composition, source, activation energy of diffusion [eV]
"H3OClO4 (solid, for H, 290 to 304 K)", experimental, 0.36